The gap of Th2C3 is 0 eV, as it is metallic.

ThTl3 is a metal ($E_g$ = 0 eV).

The gap of Ir5Th is 0 eV, as it is metallic.

ThGa2 is a metal, with no gap.

What is the gap of ThTc2? It has none, as it is a metal.

SeTh has a gap of 0 eV. It is a metal.